Reported measurements

Task: give the experimental result for CsF (291 K).
Answer: refractive index 1.478

Q: What refractive index has been measured for Al (at 413.3 nm)?
A: 0.521.

Task: give the experimental result for LiNbO3 (at 632.8 nm, congruently melting composition, slightly Li-deficient, in the basal plane, 297.65 K).
Answer: refractive index 2.2866

Task: give the experimental result for Na21Mg(SO4)10Cl3 (at 589 nm, dansite).
Answer: refractive index 1.503

Q: What refractive index has been measured for Be3Al2Si6O18 (P6/mcc, at 589 nm, beryl, in the basal plane)?
A: 1.584.

Task: give the experimental result for CdTe (at 1771 nm).
Answer: refractive index 2.7223

Task: give the experimental result for BaTiO3 (tetragonal perovskite, along c).
Answer: refractive index 2.33

Q: What refractive index has been measured for NH4ClO4 (Pnma, at 589 nm, orthorhombic, H0_2, least principal value)?
A: 1.4824.

Q: What refractive index has been measured for Cs2S2O6 (P6322, at 589 nm, hexagonal K1_2, along c)?
A: 1.5438.

Q: What refractive index has been measured for NaBeSi3O7(OH) (Pnma, at 589 nm, epididymite, optically negative sample, middle principal value)?
A: 1.543.

Task: give the experimental result for Mg3B7O13Cl (at 589 nm, boracite, middle principal value).
Answer: refractive index 1.66

Task: give the experimental result for B(OH)3 (at 589 nm, sassolite, least principal value).
Answer: refractive index 1.337

Q: What refractive index has been measured for Ce2S3 (powder, at 589 nm, pigment)?
A: 2.7.

Q: What refractive index has been measured for CoSO4(H2O) (at 589 nm, greatest principal value)?
A: 1.645.

Task: give the experimental result for Al2O3 (R-3c, at 500 nm, sapphire, along c).
Answer: refractive index 1.77

Q: What refractive index has been measured for LiNbO3 (film, at 632.8 nm, film on sapphire grown at 710 C, RBS thickness, along c)?
A: 2.27.

Task: give the experimental result for CsCl (at 589 nm, cation coordination 8, mean if anisotropic).
Answer: refractive index 1.642

Q: What refractive index has been measured for Rb2Ni(SO4)2(H2O)6 (at 535 nm, least principal value)?
A: 1.492.

Task: give the experimental result for AgCl (film, approximate).
Answer: refractive index 2.06

Task: give the experimental result for Ba5.3Na0.7Nb8.7Ti1.3O30 (along c, 298 K).
Answer: refractive index 2.2685

Q: What refractive index has been measured for Na0.2Ca0.8Al1.8Si2.2O8 (at 589 nm, plagioclase (bytownite), high-temperature, greatest principal value)?
A: 1.5765.

Task: give the experimental result for KTa0.65Nb0.35O3 (in the basal plane).
Answer: refractive index 2.29

Q: What refractive index has been measured for CaMgSiO4 (at 589 nm, monticellite, middle principal value)?
A: 1.662.

Q: What refractive index has been measured for BeO (at 589 nm, along c, 298 K)?
A: 1.733.

Task: give the experimental result for NaAl(SO4)2(H2O)6 (at 589 nm, tamarugite, middle principal value).
Answer: refractive index 1.486

Task: give the experimental result for Na2Mg(SO4)2(H2O)5 (at 589 nm, konyaite, single value for biaxial crystal).
Answer: refractive index 1.468

Task: give the experimental result for Cu (at 633 nm).
Answer: refractive index 0.14

Q: What refractive index has been measured for Al2O3 (at 589 nm, corundum, least principal value)?
A: 1.76.

Task: give the experimental result for FeCO3 (at 589 nm, siderite, along c).
Answer: refractive index 1.635

Q: What refractive index has been measured for SnO2 (P42/mnm, at 496 nm, cassiterite, along c)?
A: 2.1188.

Task: give the experimental result for CaAl2Si7O18(H2O)6 (at 589 nm, heulandite, anisotropic crystal).
Answer: refractive index 1.48

Q: What refractive index has been measured for Fe2SiO4 (at 589 nm, least principal value)?
A: 1.825.